Ce (Im-3m, δ, bcc, phase not stable at 20 C, measurement temperature unclear) by measurement -> density 6.7 g/cm³
Ca3Si(SO4)2(OH)6(H2O)12 (kottenheimite, hexagonal, calculated from X-ray cell) by measurement -> density 1.926 g/cm³